Experimental results

[lab-measured] CeO2 (ceramic, 400 K): thermal conductivity = 9.6 W/(m K)
[lab-measured] NaCl (rock salt, pressed at 8000 atm, 273 K): thermal conductivity = 6.3 W/(m K)